According to lab measurements, LaIn2 (incongruent, peritectic) has a melting point of 1150 °C.
In the laboratory, CsGeB3O7 (Pna21, endothermic melting peak) shows a melting point of 764 °C.
In the laboratory, NaHSO4(H2O) shows a melting point of 59 °C.
In the laboratory, YbBr2 shows a melting point of 677 °C.
In the laboratory, MoSi2 (tetragonal, approximate, some decomposition with silicon loss) shows a melting point of 2000 °C.
In the laboratory, Ti shows a melting point of 1660 °C.
According to lab measurements, MgAl2O4 (Fd-3m, spinel) has a melting point of 2130 °C.
According to lab measurements, MnFe2O4 has a melting point of 1570 °C.